Experiment gives Pr (P63/mmc, α-dcph, for Pr) an ordered moment of 0.36 μB. Experiment gives TmNi2B2C (sinusoidally modulated moments, for Tm, 1.2 K) an ordered moment of 3.7 μB. Experiments find that Mn3Pt (F-phase, high-temperature magnetic phase, for Mn, 419 K) has an ordered moment of 3.2 μB. Experiments find that CrCl2 (distorted rutile, for Cr) has an ordered moment of 3.9 μB. Experiments find that DyBa2Cu3O6.54 (powder, approximate, for Dy) has an ordered moment of 7 μB. Experiments find that Mn (γ, for Mn) has an ordered moment of 2.3 μB. Experiment gives CeAu2Si2 (for Ce) an ordered moment of 1.3 μB. Experiment gives Fe3Si (Fm-3m, D0_3, A and C sites, approximate, for Fe) an ordered moment of 1.2 μB. Experiment gives YMn2Ge2 (approximate, common to the compound series, for Mn, 80 K) an ordered moment of 1.8 μB. Experiments find that TbMn6Sn6 (for Mn, 298 K) has an ordered moment of 2 μB. Experiments find that ErCo2Si2 (for Er) has an ordered moment of 8.7 μB. Experiment gives Mn1.97Cr0.03Sb (tetragonal, Mn II site, for Mn) an ordered moment of 2.8 μB. Experiment gives ZrFe2 (Fd-3m, MgCu2 type, for Fe) an ordered moment of 1.6 μB. Experiment gives Fe (γ (fcc), precipitates in fcc copper, 1.5-4.6 K, for Fe) an ordered moment of 0.7 μB. Experiments find that MnAs (P63/mmc, NiAs type, for Mn) has an ordered moment of 3.4 μB. Experiment gives MnCO3 (R-3c, calcite, for Mn) an ordered moment of 5 μB. Experiment gives NpRhGa5 (just below the first-order transition TN2, for Np, along [110]) an ordered moment of 0.6 μB. Experiment gives Er6Mn23 (Fm-3m, powder, Th6Mn23 type, 32f1 site, for Mn, 4.2 K) an ordered moment of 1.6 μB. Experiments find that NdSe (Fm-3m, cubic, for Nd, 4.2 K) has an ordered moment of 1.6 μB. Experiments find that FeV (ordered alloy, sublattice average, slight atomic disorder, for Fe) has an ordered moment of 0.9 μB. Experiments find that Ni3Fe (Pm-3m, Cu3Au type, ordered state, for Ni) has an ordered moment of 0.62 μB. Experiments find that TlMnCl3 (for Mn, 4.2 K) has an ordered moment of 4.7 μB. Experiments find that Fe2Te3O9 (helical structure, plane normal along c, for Fe) has an ordered moment of 4.6 μB. Experiments find that NpP (NaCl type, larger of two moments in 3+3- structure, for Np) has an ordered moment of 2.3 μB.